compound	Knoop hardness (experimental) [kgf/mm²]
Fe	61
MnSe ((111) face, along [1-10])	57
LiF	100
HfB2 (hexagonal)	3000